Measured properties

composition, source, elastic constant C12 [GPa]
"W (cubic, 2073 K)", experimental, 208.85
"Cr (Im-3m, bcc, adiabatic, 300 K)", experimental, 68
"Hf (P63/mmc, α, hcp, adiabatic, 298 K)", experimental, 77.2
Ag3AsS3 (proustite), experimental, 30.4
"CaF2 (Fm-3m, fluorite, 298 K)", experimental, 47
"Fe0.951Si0.049 (cubic, adiabatic, 298 K)", experimental, 134.6
"Ge (Fd-3m, diamond)", experimental, 49.23
"BaSO4 (barite, 308 K)", experimental, 45.55
"GaSb (F-43m, zinc blende, 300 K)", experimental, 40.27
NH4H2PO4 (tetragonal), experimental, 7.2
MgO (cubic), experimental, 93
"PbTe (Fm-3m, rock salt)", experimental, 7.68
"Ti0.728Nb0.233Zr0.019Ta0.007O0.013 (Im-3m, β (bcc))", experimental, 106.5
Fe2SiO4 (700 K), experimental, 87.7
Si, experimental, 64.98
"GaAs (adiabatic, n-type 1e16 to 1e18 cm-3, median of measurements, 300 K)", experimental, 53.8